U2Co3Si5
Band gap: 0 eV

VI3
Band gap: 0.7 eV